Measured properties

compound	density (experimental) [g/cm³]
P (yellow, cubic)	1.83
ZnTe (F-43m, zincblende, 300 K)	5.6
MnAl2O4 (Fd-3m, powder, spinel, 293 K)	4.12
V3Si	5.62
Ti0.27V0.73 (bcc)	5.64
Mg3V2O8 (orthorhombic, calculated crystallographic density)	3.473
LaBr3 (given as specific gravity)	5.07
Tl	11.89
PbCuAsO4(OH) (duftite)	6.19
As (hexagonal, specific gravity of natural mineral)	5.7
MgTiO3 (rhombohedral)	4
BaCl2 (orthorhombic, 298 K)	3.9
Pb2(UO2)(AsO4)2 (P-1, hallimondite, from X-ray cell)	6.4
W0.75Re0.25	19.7
FeS2 (Pa-3, pyrite, specific gravity)	5.01
Nb2O5 (293 K)	4.548